Laboratory data

Fe3O4 (magnetite, visible light, approximate average value) by measurement -> refractive index 2.4
NH4Pr(SO4)2(H2O)4 (n_x of biaxial crystal, least principal value) by measurement -> refractive index 1.5
CaSO4(H2O)2 (at 535 nm, gypsum, least principal value, 285 K) by measurement -> refractive index 1.5
InP (at 317.9 nm, 740 K) by measurement -> refractive index 3.3
GaAs (at 918 nm) by measurement -> refractive index 3.6
MgSiO3 (at 589 nm, clinoenstatite, greatest principal value) by measurement -> refractive index 1.7
Na2CO3(H2O)10 (at 589 nm, monoclinic, least principal value) by measurement -> refractive index 1.4
Rb2Co(SO4)2(H2O)6 (at 431 nm, middle principal value) by measurement -> refractive index 1.5